Values from experiment

- Ca4B4(BO4)(SiO4)3(OH)3(H2O) (polycrystal, at 589 nm, bakerite, mean index of biaxial mineral): refractive index (measured) 1.642
- (UO2)2(SO4)2(H2O)5 (P21/c, at 589 nm, shumwayite, greatest principal value): refractive index (measured) 1.595
- Ca3(VO4)2: refractive index (measured) 1.89
- Ag3AsS3 (R3c, at 4620 nm, proustite, in the basal plane, 293 K): refractive index (measured) 2.7318
- Al2Si2O5(OH)4 (at 589 nm, nacrite, least principal value): refractive index (measured) 1.56
- CaAl2Si6O16(H2O)4 (at 589 nm, yugawaralite): refractive index (measured) 1.497
- Si (at 1200 nm, 500 K): refractive index (measured) 3.5627
- Au (at 600 nm): refractive index (measured) 0.28
- HFe(SO4)2(H2O)4 (at 589 nm, rhomboclase, artificial, middle principal value): refractive index (measured) 1.555
- Cr (at 512 nm, 298 K): refractive index (measured) 2.75
- Mo (at 650 nm, 298 K): refractive index (measured) 3.74
- NaAuCl4(H2O)2 (in the basal plane): refractive index (measured) 1.545
- Al2O3 (at 633 nm, sapphire): refractive index (measured) 1.77
- Al2O3 (at 330000 nm, sapphire, along c): refractive index (measured) 3.415
- Cu5Pb2(UO2)2(SeO3)6(OH)6(H2O)2 (P-1, at 589 nm, demesmaekerite, greatest principal value): refractive index (measured) 1.91
- MgBaF4 (at 157.63 nm, least principal value, 295 K): refractive index (measured) 1.5871